[experimental] LiAlSi2O6 (at 589 nm, spodumene, greatest principal value): refractive index = 1.676
[experimental] GaP (near the band-gap wavelength): refractive index = 3.45